Measured properties

In the laboratory, ZrO2 (1773 K) shows a thermal conductivity of 2.3 W/(m K).